Values from experiment

GaN (P63mc, at 827 nm, wurtzite) | measured | refractive index 2.4
TiO2 (I41/amd, at 589 nm, anatase, along c) | measured | refractive index 2.5
AlP (F-43m, zincblende, near band gap energy, 298 K) | measured | refractive index 3
Mg3Si2O5(OH)4 (at 589 nm, chrysotile, single value for anisotropic crystal) | measured | refractive index 1.6